Reported measurements

- GaAs (acceptor (-/0), substitutional on cation site, for V): defect level above the valence band (lab-measured) 1.38 eV